Laboratory data

Experiment gives Na (enthalpy of atomisation at 298 K, 298 K) a cohesive energy of 25.6 kcal/mol.